Ba3CoTa2O9 (ceramic, perovskite, microwave, about 7 GHz) was studied experimentally, and its static permittivity equals 25. ZnCu2Nb2O8 (ceramic, microwave frequency) was studied experimentally, and its static permittivity equals 16.7. CdS (P63mc, wurtzite, average over directions, 300 K) was studied experimentally, and its static permittivity equals 9.83. Ba0.875Bi0.125Mg0.08375Nb0.04125Ti0.875O3 (ceramic) was studied experimentally, and its static permittivity equals 1050. As measured, CaMoO4 (ceramic, hot pressed, microwave frequency) is found to have a static permittivity of 11.7. As measured, LaPO4 (ceramic, microwave frequency) is found to have a static permittivity of 11.1. GaAs (high resistivity, approximate, microwave) was studied experimentally, and its static permittivity equals 13. As measured, CaTi0.4Mg0.2Nb0.4O3 (ceramic, microwave) is found to have a static permittivity of 47.3. As measured, (Pb0.94Sr0.06)(Ti0.47Zr0.53)O3 (ceramic, perovskite, poled ceramic, perpendicular to poling axis, constant stress, in the basal plane, 298 K) is found to have a static permittivity of 1475. As measured, KIO3 (P21/m, monoclinic, at 2 MHz) is found to have a static permittivity of 16.9. As measured, MgTi2O5 (ceramic, microwave frequency (GHz)) is found to have a static permittivity of 17.4. BeO (ceramic, 99.5% beryllia, at 1 MHz) was studied experimentally, and its static permittivity equals 6.9. As measured, BaF2 (Fm-3m, fluorite, 200 K) is found to have a static permittivity of 7.16. BaTiO3 (ceramic, thickness direction of transducer element) was studied experimentally, and its static permittivity equals 1350. As measured, NaClO3 (constant stress, at 1 kHz, 301 K) is found to have a static permittivity of 5.76. CdSe (along c) was studied experimentally, and its static permittivity equals 10.3. As measured, AgBr (at 1 MHz, 298 K) is found to have a static permittivity of 12.2. As measured, TiO2 (P42/mnm, rutile, 50 Hz to 100 MHz, in the basal plane, 293 K) is found to have a static permittivity of 86. As measured, La4Mg3W3O18 (ceramic, microwave frequency) is found to have a static permittivity of 24. Pb(Mg0.3333Nb0.6667)0.67Ti0.33O3 (free (constant stress), small signal, poled, along c) was studied experimentally, and its static permittivity equals 8200. As measured, Ba4Sm9.33Ti18O54 (ceramic, at microwave frequency) is found to have a static permittivity of 80.4. As measured, LiNbO3 (constant stress, along a) is found to have a static permittivity of 84. As measured, Pb0.6Ba0.4Nb2O6 (ceramic, poled, along poling axis, constant stress) is found to have a static permittivity of 1500. Sr3NbGa3Si2O14 (langasite type, along a, 298 K) was studied experimentally, and its static permittivity equals 12.4. LiH3(SeO3)2 (component eps11, 298 K) was studied experimentally, and its static permittivity equals 13. As measured, Zn1.1Ti0.033Zr0.067Fe1.8O4 (α) is found to have a static permittivity of 42. As measured, ZnSe (300 K) is found to have a static permittivity of 9.6. Eu2BaCuO5 (at microwave frequency) was studied experimentally, and its static permittivity equals 17.1. As measured, LiNbO3 (film, at 1 MHz, <0001> textured polycrystalline film, 0.37 um thick, sputtered in Ar, 293 K) is found to have a static permittivity of 28. As measured, ZnO (film, anodic oxide on Zn, n-type) is found to have a static permittivity of 8.5. As measured, LiNbO3 (R3c, clamped, near-stoichiometric, along c) is found to have a static permittivity of 41. CaMg(CO3)2 (dolomite, at about 100 MHz, in the basal plane) was studied experimentally, and its static permittivity equals 7.75.